In the laboratory, C (Fd-3m, diamond, standard atomisation enthalpy, approximate, 298 K) shows a cohesive energy of 717 kJ/mol.
According to lab measurements, K (sublimation enthalpy to atoms) has a cohesive energy of 89 kJ/mol.
In the laboratory, Zr (enthalpy of atomization from standard state, 298 K) shows a cohesive energy of 605 kJ/mol.
In the laboratory, Ge (atomisation enthalpy at 298 K, 298 K) shows a cohesive energy of 377 kJ/mol.
In the laboratory, Fe (standard atomisation enthalpy at 298 K, 298 K) shows a cohesive energy of 418 kJ/mol.
According to lab measurements, Mg (standard sublimation enthalpy, 298 K) has a cohesive energy of 147 kJ/mol.
In the laboratory, Rb (sublimation enthalpy at 25 C, 298 K) shows a cohesive energy of 86 kJ/mol.
According to lab measurements, Pd has a cohesive energy of 377 kJ/mol.
In the laboratory, Yb (enthalpy of atomisation) shows a cohesive energy of 152 kJ/mol.
According to lab measurements, Ba (enthalpy of atomisation) has a cohesive energy of 176 kJ/mol.
In the laboratory, Ga (enthalpy of atomization from standard state, 298 K) shows a cohesive energy of 277 kJ/mol.
In the laboratory, V (atomisation enthalpy at 25 C, 298 K) shows a cohesive energy of 514 kJ/mol.
In the laboratory, Te (standard enthalpy of atomization) shows a cohesive energy of 192 kJ/mol.
According to lab measurements, Si (enthalpy of atomisation at 298 K, 298 K) has a cohesive energy of 450 kJ/mol.
In the laboratory, Np (enthalpy of atomisation) shows a cohesive energy of 465 kJ/mol.
In the laboratory, Tm (0 K) shows a cohesive energy of 233 kJ/mol.
In the laboratory, Ni (ccp, atomization enthalpy at 298.15 K, not 0 K, 298.15 K) shows a cohesive energy of 430 kJ/mol.
In the laboratory, Hf (enthalpy of atomisation at 298 K, not 0 K, 298 K) shows a cohesive energy of 619 kJ/mol.
According to lab measurements, Be (heat of atomization at 298 K, 298 K) has a cohesive energy of 321 kJ/mol.
In the laboratory, Os (standard enthalpy of atomization) shows a cohesive energy of 789 kJ/mol.
In the laboratory, Tl (standard atomisation enthalpy at 298 K, 298 K) shows a cohesive energy of 182 kJ/mol.
According to lab measurements, Be (hcp, standard enthalpy of atomisation, 298 K) has a cohesive energy of 324 kJ/mol.
According to lab measurements, Tb (standard enthalpy of atomisation) has a cohesive energy of 389 kJ/mol.
In the laboratory, Cs (enthalpy of atomization at 298.15 K, 298.15 K) shows a cohesive energy of 76 kJ/mol.
In the laboratory, Cs (atomization enthalpy at 298 K, 298 K) shows a cohesive energy of 79 kJ/mol.
In the laboratory, Pb (enthalpy of atomisation at 298.15 K, 298.15 K) shows a cohesive energy of 195 kJ/mol.
According to lab measurements, Ho (heat of atomisation) has a cohesive energy of 301 kJ/mol.
In the laboratory, Ti (heat of atomisation) shows a cohesive energy of 470 kJ/mol.
In the laboratory, Cr (bcc) shows a cohesive energy of 395 kJ/mol.
According to lab measurements, Li (heat of atomization of the solid) has a cohesive energy of 161 kJ/mol.
According to lab measurements, Cd (sublimation enthalpy) has a cohesive energy of 112 kJ/mol.
According to lab measurements, Tl (enthalpy of atomization at 298 K, from standard state, 298 K) has a cohesive energy of 182 kJ/mol.